Values from experiment

| formula | bond length [Å], lab-measured |
|---|---|
| USi2 (β, for U-Si) | 3.01 |
| K (cI2, for K-K, 298 K) | 4.608 |
| HgSb4S8 (livingstonite, shortest bond, first Sb site, for Sb-S) | 2.49 |
| Hg3(AsF6)2 (within linear Hg3 2+ cation, for Hg-Hg) | 2.55 |
| TaS3 (P21/m, monoclinic, Ta II-S(8), cap, for Ta-S) | 2.87 |
| Tm (P63/mmc, hcp (A3), for Tm-Tm, 298 K) | 3.448 |
| Rb5I(I3)(BiI6)(H2O)2 (average bond in BiI6 octahedron, for Bi-I) | 3.073 |
| OsSi2 (Cmce, OsSi2 type, shortest of several Os-Si distances, for Os-Si, 298 K) | 2.439 |
| KZr2(PO4)3 (R-3c, for P-O) | 1.52 |
| Rb2Be2Si2O7 (Pnn2, mean, for Si-O) | 1.59 |
| Pu (Fddd, γ, orthorhombic, for Pu-Pu) | 3.03 |
| Fe (for Fe-Fe) | 2.476 |
| LiCr3O8 (Cr(VI), tetrahedral, for Cr-O) | 1.66 |
| YbOBr (to four Br in same layer, for Yb-Br) | 3.15 |
| H2O (ice Ih, hydrogen-bonded O-O distance, for O-O, along c, 123 K) | 2.751 |
| Cu (for Cu-Cu) | 2.55 |
| Ge (Fd-3m, diamond structure, normal conditions, from measured lattice constant, for Ge-Ge) | 2.45 |
| MnZnSb (P4/nmm, ZrSiSe type, refined occupancies Mn 0.889, Zn 0.942, for Zn-Sb) | 2.71 |
| In (shorter of two sets, 4 neighbours, for In-In) | 3.25 |
| BaFe4Sb12 (Im-3, filled skutterudite, for Ba-Sb) | 3.46 |
| V8O15 (P-1, Magnéli phase, triclinic, V2-V4 sites, in chain, metallic phase, for V-V, 298 K) | 2.93 |
| CaMgSi2O6 (C2/c, diopside, Ca-O(3) bond, longer pair, for Ca-O) | 2.72 |
| CsH3(SeO3)2 (phase I, O(6)-H(6), partially occupied H site, for O-H, 298 K) | 1.028 |
| Zn4S(BO2)6 (powder, boralite (sodalite type), for Zn-S) | 2.26 |